Measured properties

ZrO2 by measurement -> thermal conductivity 2.9 W/(m K)